In the laboratory, In0.96Al0.04N (film, 2e+20 carriers per cm³) shows an electron mobility of 35 cm²/(V s).